formula	defect level below the conduction band (measured) [eV]
GaAs (bulk, extrapolated to 0 K, for Cr, 0 K)	0.86
SiC (P63mc, 4H, +/0 transition, optical threshold, tentative assignment, high-purity semi-insulating, for C vacancy)	1.7